Measured properties

InAs (for Hg, 923 to 1123 K) | measured | activation energy of diffusion 1.32 eV